Sn2S3 (mean of three, Sn(II), for Sn-S) was studied experimentally, and its bond length equals 2.67 Å. As measured, CsCl (Pm-3m, CsCl type, for Cs-Cl) is found to have a bond length of 3.564 Å. ZrH2 (for Zr-H) was studied experimentally, and its bond length equals 2.04 Å. W (Im-3m, bcc, for W-W, 298 K) was studied experimentally, and its bond length equals 2.74 Å.